Measured properties

According to lab measurements, LiNi0.75Co0.15Mn0.1O2 (R-3m, 2p3/2, Co3+, for Co) has a core-level binding energy of 780.1 eV.

According to lab measurements, Al (2s, for Al) has a core-level binding energy of 117.5 eV.

According to lab measurements, Te (4d5/2, for Te) has a core-level binding energy of 40.4 eV.

In the laboratory, Na2S2O3 (2p, peripheral S, for S) shows a core-level binding energy of 162.5 eV.

According to lab measurements, Au (polycrystal, 4f7/2, relative to Fermi edge, calibration reference line, for Au) has a core-level binding energy of 84 eV.

According to lab measurements, Sm (4d, doublet not resolved, for Sm) has a core-level binding energy of 130 eV.

According to lab measurements, GaAs (3d, for Ga) has a core-level binding energy of 19.5 eV.

According to lab measurements, CdTe (4d5/2, relative to valence band top, for Cd) has a core-level binding energy of 10.09 eV.

In the laboratory, Ta2O5 (Ta 4f, for Ta) shows a core-level binding energy of 26.2 eV.

According to lab measurements, YBa2Cu3O7 (4d5/2, bulk cuprate component, for Ba) has a core-level binding energy of 87.2 eV.

According to lab measurements, KF (3s, for K) has a core-level binding energy of 34.1 eV.

In the laboratory, Na3PdF6 (1s, second of two components, for F) shows a core-level binding energy of 687.3 eV.